Measured properties

formula, source, melting point [°C]
FeI2, experimental, 587
"AgI (body-centred cubic iodine lattice, disordered Ag (called γ here, usually α-AgI))", experimental, 552
Sb3O4Cl7, experimental, 97.5
"Cu (polycrystal, wire)", experimental, 1083
P2O5 (orthorhombic), experimental, 562
"Cu (polycrystal, 99.9% Cu)", experimental, 1085
CuBr, experimental, 483
Sb2S3, experimental, 555
SOCl2, experimental, -105
"PuAs (Fm-3m, rocksalt, melts with decomposition, in argon at 3 atm)", experimental, 2420
Ag3SI (α), experimental, 700
LiH (99.6-99.9% pure samples), experimental, 690.8
"Fe(NO3)2(H2O)6 (congruent, hydrate in water system)", experimental, 60.5
Mg3(VO4)2, experimental, 1243
SeF6, experimental, -34.7
Cr5Si3 (congruent), experimental, 1680
H5IO6, experimental, 122
CsICl4, experimental, 228
Ag0.9Pd0.1 (solidus), experimental, 1000
P (white α-P4), experimental, 44
Pb9Bi14.08Sb7.92S42 (incongruent), experimental, 645
Ca3Ti2O7 (incongruent), experimental, 1740
"NiCl2 (under pressure, sublimes at 1 atm)", experimental, 1001
InI3, experimental, 207